Experiments find that Si (donor, for Hg) has a defect level below the conduction band of 0.79 eV.
Experiment gives Si (for P) a defect level below the conduction band of 0.044 eV.
Experiment gives Si (acceptor, 0/- transition, for vacancy-oxygen pair) a defect level below the conduction band of 0.17 eV.
Experiments find that Si (acceptor, irradiated bulk Si, for divacancy) has a defect level below the conduction band of 0.23 eV.
Experiment gives ZrO2 (deep donor, Y-stabilised zirconia, for Y-oxygen vacancy complex) a defect level below the conduction band of 2.2 eV.
Experiments find that Si (amorphous, film, a-Si:H, hydrogenated, P-doped; doubly occupied D- state, peak of distribution, from conduction-band mobility edge, for dangling bond) has a defect level below the conduction band of 0.52 eV.
Experiments find that Y3Al2Ga3O12 (electron trap depth, Yb3+, Ce3+ codoped, for Yb) has a defect level below the conduction band of 1.01 eV.
Experiment gives Si (E center, at Si-SiO2 interface region of B-implanted MOS structure, for phosphorus-vacancy pair) a defect level below the conduction band of 0.4 eV.
Experiments find that Si (interstitial, for Mn) has a defect level below the conduction band of 0.42 eV.
Experiments find that Si (for FeB pair) has a defect level below the conduction band of 0.29 eV.
Experiments find that Si (donor, for Bi) has a defect level below the conduction band of 0.071 eV.
Experiments find that Si (double acceptor, substitutional, for Cd) has a defect level below the conduction band of 0.45 eV.